Laboratory data

Experiments find that MnSi1.7 (tetragonal, direct) has a band gap of 0.68 eV.
Experiment gives ZnIn2Se4 (defect chalcopyrite, photoelectric) a band gap of 1.82 eV.
Experiments find that Hg0.67Cd0.33Te (direct, optical absorption, 8 K) has a band gap of 0.3 eV.
Experiments find that PbSe (Fm-3m, rock-salt, direct, 0 K) has a band gap of 0.17 eV.
Experiments find that TmSe0.60Te0.40 (approximate, 4f-5d gap) has a band gap of 0.04 eV.
Experiment gives Ru2Si3 (high-temperature modification, thermal gap, resistivity vs temperature, 1400 to 1700 K) a band gap of 0.44 eV.
Experiment gives GaSb (F-43m, sphalerite, conduction minimum at Gamma) a band gap of 0.72 eV.
Experiments find that PbO has a band gap of 2.0 eV.
Experiments find that In2S3 has a band gap of 2.0 eV.
Experiments find that SnO2 (P42/mnm, rutile) has a band gap of 3.59 eV.
Experiment gives Cu3YSe3 (P-3, trigonal, thermal gap from conductivity, conductivity) a band gap of 0.88 eV.
Experiment gives BC2N (indirect, high-resolution EELS) a band gap of 2.1 eV.
Experiment gives Li3AlP2 (orthorhombic, approximate value) a band gap of 2.75 eV.
Experiments find that Ga2Se3 has a band gap of 2.0 eV.
Experiments find that TiO2 (anatase) has a band gap of 3.23 eV.
Experiment gives Xe (fcc, approximate value, low pressure) a band gap of 9.3 eV.
Experiment gives PbSe (298 K) a band gap of 0.26 eV.
Experiment gives SiO2 (amorphous, film, thick thermal oxide) a band gap of 8.8 eV.
Experiment gives Si3N4 (amorphous, film) a band gap of 4.5 eV.
Experiments find that K2Sn3S7 (x = 1 in K2xSn4-xS8-x) has a band gap of 2.38 eV.
Experiment gives CdSiAs2 a band gap of 1.6 eV.
Experiment gives ZnSb (Pbca, 3e+17 carriers per cm³, indirect, p-type, approximate, optical absorption edge, 298 K) a band gap of 0.48 eV.
Experiment gives Si (film, microcrystalline) a band gap of 1.12 eV.
Experiment gives Fe2TiO5 (pseudobrookite, approximate value) a band gap of 2.3 eV.
Experiment gives In0.52Al0.48As (near 0 K) a band gap of 1.51 eV.
Experiments find that SbI3(S8)3 (R3m) has a band gap of 2.52 eV.
Experiments find that MoTe2 (2H, bulk, indirect) has a band gap of 1.0 eV.
Experiment gives CuInSe2 a band gap of 1.07 eV.
Experiment gives ZnSe (lightly doped, 300 K) a band gap of 2.7 eV.
Experiment gives GeS2 a band gap of 3.4 eV.
Experiments find that GaSb (F-43m, zincblende, direct, 300 K) has a band gap of 0.72 eV.
Experiments find that BaNbO2N (perovskite) has a band gap of 1.7 eV.